According to lab measurements, CeAl2 (for Ce) has an effective paramagnetic moment of 2.5 μB.